Values from experiment

GdRh6Al6 (I4/mmm, ThMn12 type, for Gd) | lab-measured | hyperfine field 19 T
Gd2Fe14C (8j2 site, for Fe, 4.2 K) | lab-measured | hyperfine field 39 T
Fe (dilute impurity in iron host, for Sc) | lab-measured | hyperfine field 13 T
Gd(Fe0.83Al0.17)12 (I4/mmm, ThMn12 type, subspectrum III, tentatively 8j site, annealed, for Fe, 298 K) | lab-measured | hyperfine field 22 T
Y2Fe17 (P63/mmc, Th2Ni17 type, 4f site, for Fe, 85 K) | lab-measured | hyperfine field 34 T
Fe1.9Mn1.1Al (Fm-3m, L21, Fe X-sublattice, low-field sextet; sample also contains fct phase, for Fe, 80 K) | lab-measured | hyperfine field 26 T
Fe2O3 (powder, maghemite, Fe3+, sites unresolved; natural sample, for Fe, 298 K) | lab-measured | hyperfine field 49 T
Li0.5Mg0.08Cr1.25Fe1.197O4 (ceramic, spinel, octahedral B site, for Fe, 77 K) | lab-measured | hyperfine field 50 T
Gd3Fe5O12 (Ia-3d, powder, garnet, tetrahedral 24(d) site, for Fe, 298 K) | lab-measured | hyperfine field 40 T
Fe2Zr (Fd-3m, cubic Laves, Fe2 site, in annealed multiphase Fe75Zr25, for Fe, 298 K) | lab-measured | hyperfine field 16 T
RbFeF4 (low-temperature saturated value, for Fe) | lab-measured | hyperfine field 53 T